By experiment, one obtains for WC (298 to 1273 K) a linear thermal expansion coefficient of 4.92 10⁻⁶/K.